When Ag is measured, the plasma energy is 9.6 eV.